Laboratory data

Ge (high-purity, 100 K) was studied experimentally, and its thermal conductivity equals 2.32 W/(cm K).